Experimental results

By experiment, one obtains for Dy3Ni7B2 (P63/mmc, 298 K) a unit cell of a = 5.08 Å.
By experiment, one obtains for Ru44.96Al31.77Ta12.92Ni7.21W2.01Co1.01Re0.11 (Fm-3m, Heusler L2_1) a unit cell of a = 6.089 Å.
Measurements on ScMnGe (ZrNiAl type) yield a unit cell of a = 6.677 Å, c = 3.946 Å.
Measurements on Ca2Al2V(SiO4)(Si2O7)O(OH) (mukhinite) yield a unit cell of a = 8.9 Å, b = 5.61 Å, c = 10.15 Å.
Measurements on La0.66Er2.34Ge1.28S7 (hexagonal) yield a unit cell of a = 9.693 Å, c = 5.868 Å.
By experiment, one obtains for In(PO3)3 (monoclinic, cell with a = 1355 pm) a unit cell of b = 6.538 Å, c = 10.894 Å.
By experiment, one obtains for Pr2LiGe6 (powder, La2AlGe6 type, mS36) a unit cell of a = 8.24 Å, b = 8.64 Å, c = 10.661 Å.
By experiment, one obtains for Cu2O (Pn-3m, cuprite) a unit cell of a = 4.27 Å.
By experiment, one obtains for SrFe12O19 (P63/mmc, magnetoplumbite) a unit cell of a = 5.86 Å, c = 23 Å.
By experiment, one obtains for Dy2CoB3 (rhombohedral, 298 K) a unit cell of a = 5.403 Å, c = 23.05 Å.
By experiment, one obtains for PbCuVO4OH (α-mottramite) a unit cell of a = 7.48 Å, b = 9.24 Å, c = 5.98 Å.
By experiment, one obtains for Gd(Fe0.83Al0.17)12 (I4/mmm, ThMn12 type) a unit cell of a = 8.49 Å, c = 4.89 Å.